Experimental results

## Ti (1500 K)
Experimental results
Seebeck coefficient: -0.5 μV/K

## Ho (100 K)
Experimental results
Seebeck coefficient: -6.7 μV/K

## W (older Pb reference scale, 1000 K)
Experimental results
Seebeck coefficient: 17.57 μV/K

## CuAlO2 (film, 1.2e+18 carriers per cm³, p-type, DC sputtered, 90 min oxygen anneal, 298 K)
Experimental results
Seebeck coefficient: 230 μV/K